The band gap in Cs2MgGe3Se8 amounts to 2.04 eV. Consider magnesium difluoride, which has a band gap of about 12.2 eV. Mg0.27Zn0.73O is a wide-gap material with a band gap of 3.92 eV. MgY6Si2S14 has a band gap of about 2.26 eV.